Researchers measured Ge (n-type, doped, 295 K) and found that its electron mobility is 3900 cm²/(V s). Researchers measured Ge (approximate value) and found that its electron mobility is 3500 cm²/(V s). When GaN (film, n-type, Si-doped at 5.1e18 cm-3, about 4 um layer on Al2O3) is measured, the electron mobility is 193 cm²/(V s). Researchers measured SiC (R3m, 2.6e+17 carriers per cm³, 15R, n-type, 15R predominant, not pure polytype, Hall, 293 K) and found that its electron mobility is 520 cm²/(V s). When Al0.12Ga0.88N (film, 1.6e+10 carriers per cm³, n-type, undoped, after hydrogen plasma passivation, Hall, 298 K) is measured, the electron mobility is 115.8 cm²/(V s). When Ga2O3 (n-type doped bulk crystal, highest reported, Hall) is measured, the electron mobility is 140 cm²/(V s). Researchers measured HgSe (approximate, 300 K) and found that its electron mobility is 20000 cm²/(V s). When GaAs (5.4e+16 carriers per cm³, n-type, Bridgman-grown, mainly silicon contaminated, 300 K) is measured, the electron mobility is 5300 cm²/(V s).